Measured properties

composition, source, heat capacity [J/(mol K)]
"Fe3O4 (Fd-3m, magnetite, 298 K)", measured, 152.5
Be2SiO4 (phenacite), measured, 95.2
"Mg2SiO4 (Pnma, forsterite, 298.15 K)", measured, 118.61
U, measured, 27.44
"BN (t-BN, turbostratic, 298.15 K)", measured, 21.58
"Al23O27N5 (ceramic, cubic ALON, 300 K)", measured, 869
UO2(NO3)2(H2O)6 (298 K), measured, 468.8
"Se (P3121, trigonal (metallic form))", measured, 25.38
Cu (293 K), measured, 24.34
"V (Im-3m, bcc, 298.15 K)", measured, 24.89
"Ti (commercially pure (TA2), 298 K)", measured, 25
Li2CO3 (298 K), measured, 95.4
"Yb (Fm-3m, fcc, 298 K)", measured, 25.1
PbS (298 K), measured, 49.5
"As (R-3m, A7, 298 K)", measured, 24.64
"H2O (P63/mmc, ice I (hexagonal), 273 K)", measured, 37.2